Measured properties

Task: give the experimental result for Ga (empirical value).
Answer: electron–phonon coupling constant 0.42